Reported measurements

- TiO2 (P42/mnm, at 656.3 nm, rutile, in the basal plane): refractive index (measured) 2.571
- Si (at 632.8 nm, top layer over buried nitride, N-implanted and annealed at 1300 C, 298 K): refractive index (measured) 3.89
- Zn2SiO4 (at 589 nm, willemite): refractive index (measured) 1.691
- SbNbO4 (at 589 nm, stibiocolumbite, least principal value): refractive index (measured) 2.3977
- Ca2(UO2)3(PO4)2(OH)4(H2O)4 (Pbca, at 589 nm, phurcalite, middle principal value): refractive index (measured) 1.73
- MgAl2O4 (Fd-3m, at 589 nm, spinel): refractive index (measured) 1.723
- PbCl2 (at 589 nm, least principal value): refractive index (measured) 2.199
- SiO2 (amorphous, fused silica, visible): refractive index (measured) 1.467
- Na25BaY2(CO3)11(HCO3)4(SO4)2F2Cl (P63/m, at 589 nm, mineevite-(Y), in the basal plane): refractive index (measured) 1.536
- LiNbO3 (at 700 nm): refractive index (measured) 2.27
- Fe2(PO4)(SO4)(OH)(H2O)5 (at 589 nm, diadochite (destinezite), least principal value): refractive index (measured) 1.615
- K2Zn(SO4)2(H2O)6 (at 434 nm, middle principal value): refractive index (measured) 1.4929
- BaTiO3 (at 600 nm, in the basal plane): refractive index (measured) 2.43
- ZnS (at 360 nm, hexagonal (6mm), along c): refractive index (measured) 2.709
- (NH4)2Pu(NO3)6 (at 589 nm, greatest principal value): refractive index (measured) 1.663
- ZrO2 (at 589.3 nm, average over directions): refractive index (measured) 2.16